Laboratory data

Sn (298 K) | lab-measured | density 7.3 g/cm³
Al2SiO5 (andalusite, specific gravity of mineral) | lab-measured | density 3.2 g/cm³
MgHPO4(H2O)3 (Pbca, newberyite) | lab-measured | density 2.1 g/cm³
La (α, hexagonal) | lab-measured | density 6.2 g/cm³
Ag0.93Cu1.07S (Cmcm, stromeyerite (form III, orthorhombic), 298 K) | lab-measured | density 6.2 g/cm³
KAlH4 | lab-measured | density 1.2 g/cm³
Ti (commercially pure (TA2)) | lab-measured | density 4.5 g/cm³
Na2SO3 (hexagonal, 288 K) | lab-measured | density 2.6 g/cm³
(NH4)2V6MoO19(H2O)12 (Pnnn) | lab-measured | density 3.2 g/cm³
Ca3(PO4)2 (whitlockite, at STP) | lab-measured | density 3.1 g/cm³
Pt (specific gravity relative to water, 293 K) | lab-measured | density 21 g/cm³
BaCu0.5U0.5O3 (perovskite, from unit-cell volume) | lab-measured | density 7.5 g/cm³
Be3Al2Si6O18 (P6/mcc, beryl, natural aquamarine variety) | lab-measured | density 2.7 g/cm³
NaNO2 (printed as specific gravity, 293 K) | lab-measured | density 2.2 g/cm³
Mg2Al4Si5O18 (Cccm, cordierite, from X-ray cell volume) | lab-measured | density 2.5 g/cm³
MoSi2 (I4/mmm, C11b) | lab-measured | density 6.2 g/cm³
Li2S | lab-measured | density 1.7 g/cm³
Al (film, evaporated) | lab-measured | density 2.7 g/cm³
TbN | lab-measured | density 9.6 g/cm³
Na8Mn2(Ge2Se6)2 (monoclinic, from X-ray cell, 220 K) | lab-measured | density 4.1 g/cm³
Sn (hardened) | lab-measured | density 7.3 g/cm³
CaFe4(SO4)6(OH)2(H2O)20 (P-1, calciocopiapite) | lab-measured | density 2.2 g/cm³
C (graphite, approximate value, 298 K) | lab-measured | density 2.2 g/cm³
LiBr (293 K) | lab-measured | density 3.5 g/cm³
K2Mn(SeO4)2(H2O)2 | lab-measured | density 3.1 g/cm³
Sr0.73Ba0.27Nb2O6 | lab-measured | density 5.2 g/cm³
V2S3 (294 K) | lab-measured | density 4.7 g/cm³
KCN (298 K) | lab-measured | density 1.5 g/cm³
K2PtI6 (cubic) | lab-measured | density 5.2 g/cm³
(NH4)2FeCl5(H2O) (orthorhombic) | lab-measured | density 2 g/cm³
Na0.25Ca0.75Al1.75Si2.25O8 (bytownite (plagioclase), natural mineral, minor K and Fe) | lab-measured | density 2.7 g/cm³
Nb1.06S2 (R3m, 3R, X-ray density) | lab-measured | density 4.7 g/cm³